- Fe5Si2V3 (I-43m, α-Mn type (χ phase)): unit cell (measured) a = 8.85 Å
- CeK(PO3)4 (type III): unit cell (measured) a = 7.28 Å, b = 8.48 Å, c = 8.04 Å
- LuGaCoO4 (R-3m, (1,1)-type): unit cell (measured) a = 3.4 Å
- BaAg2Ge2 (I4/mmm, ThCr2Si2 type): unit cell (measured) a = 4.58 Å, c = 10.69 Å